Experimental results

| compound | unit cell, measured |
|---|---|
| Ca0.89Na0.11FFeAs (P4/nmm) | a = 3.878 Å, c = 8.599 Å |
| PbTeO4 (murphyite, monoclinic) | a = 13.609 Å, b = 5.018 Å, c = 5.577 Å |
| Cs2Mo3O10 (K2Mo3O10 type) | a = 14.55 Å, b = 8.43 Å, c = 9.52 Å |
| AlN (P63mc, film, wurtzite, c-plane epitaxial film on sapphire, nearly strain-free) | a = 3.112 Å, c = 4.981 Å |
| Na2Ni(CN)4(H2O)3 (triclinic) | a = 15.22 Å, b = 8.93 Å, c = 7.46 Å |
| Bi2Sr2Ca2Cu3O10 (film, high-Tc phase (2223), c-axis oriented as-deposited film on MgO, oxygen content not determined) | c = 37.2 Å |
| YbBa2Cu3O7 (123, O7-delta) | a = 3.871 Å, b = 3.802 Å, c = 11.658 Å |
| NdInAu2 (Fm-3m, Heusler type, cubic cell doubled relative to CsCl cell, 298 K) | a = 7.03 Å |
| Pd5Zn21 (I-43m, γ-brass) | a = 9.107 Å |
| Sr2(BN2)Cl (orthorhombic) | a = 12.428 Å |
| Ba10(AsO4)4(SO4)2S2 (P63/m, apatite) | a = 10.526 Å, c = 7.737 Å |
| Nb44Ni30Al12C14 (Fd-3m, eta (filled Ti2Ni type)) | a = 11.55 Å |
| Yb2PdGe3 (P63/mmc, powder, Lu2CoGa3 type, direct synthesis) | a = 8.464 Å, c = 8.147 Å |
| W0.50Ta0.50Se2 (R-3m, powder, CdCl2 type) | a = 3.367 Å, c = 19.186 Å |
| FeOF (P42/mnm, rutile) | c = 3.048 Å |
| Ba0.96Sr0.04TiO3 (ceramic, tetragonal) | a = 3.988 Å, c = 4.009 Å |
| WO3 (triclinic) | a = 7.304 Å, b = 7.514 Å, c = 3.844 Å |
| Nd(Co0.78Fe0.22)9Si2 (I41/amd, polycrystal, BaCd11-derived tetragonal, along a) | a = 9.842 Å |
| Tm (hexagonal) | a = 3.54 Å, c = 5.56 Å |
| TmRe2 (P63/mmc, MgZn2 type (C14)) | a = 5.359 Å, c = 8.761 Å |
| Sr8LaNd(PO4)4(SiO4)2F2 (P63/m, powder, apatite) | a = 9.725 Å, c = 7.271 Å |
| Ta (Im-3m, bcc) | a = 3.305 Å |
| LiCoO2 (rhombohedral, hexagonal axes) | a = 2.817 Å, c = 14.052 Å |
| ZnTe (F-43m, zincblende) | a = 6.106 Å |
| Na7Pa6F31 (R-3, Na7Zr6F31 type, rhombohedral, hexagonal axes, along c) | c = 9.85 Å |
| Bi2Se3 (R-3m, tetradymite type, 298 K) | a = 4.143 Å, c = 28.676 Å |
| CuNd3GeSe7 (hexagonal) | a = 10.519 Å |
| BaPt2 (Fd-3m, MgCu2 type) | a = 7.904 Å |
| LiMn2O4 (Fd-3m, powder, spinel) | a = 8.229 Å |
| KSeH (B22) | a = 5.15 Å, c = 10.24 Å |
| SrBi2Ta1.95W0.05O9 (ceramic, sintered at 1150 C) | a = 5.521 Å, b = 5.509 Å, c = 24.977 Å |
| Fe4N (γ' (L'1)) | a = 3.8 Å |